Values from experiment

composition	saturation moment per atom (lab-measured) [μB]
Mg0.52Mn0.51Fe1.97O4.001 (extrapolated to 0 K, 0 K)	0.46
Y2Fe14B (300 K)	1.62
Fe3O4 (Fd-3m, inverse spinel)	0.57
CeRh3B2 (P6/mmm, CeCo3B2 type, 4.2 K)	0.067
MnCr1.8V0.2S4 (Fd-3m, spinel, 4.2 K)	0.086
La0.60Ba0.40Fe0.06Mn0.94O3 (perovskite, maximum field 2 T, 10 K)	0.632
Mn0.5Zn0.5Fe2O4 (Fd-3m, spinel)	1
Dy0.6Ho0.4Al2 (4.2 K)	3.14